Experimental results

SmRu2Ge2 | experimental | Curie temperature 10 K
Gd(Co0.88Fe0.12)2 (Laves phase) | experimental | Curie temperature 535 K
DyFe10Mo2 (I4/mmm, ThMn12 type) | experimental | Curie temperature 365 K
Gd6Fe23 (Fm-3m, Th6Mn23 type) | experimental | Curie temperature 659 K
Ni0.7Zn0.3Fe2O4 (polycrystal) | experimental | Curie temperature 688 K
CrBr3 | experimental | Curie temperature 33 K
La0.56Pb0.44MnO3 (first of two determination methods) | experimental | Curie temperature 355 K
EuS | experimental | Curie temperature 16.1 K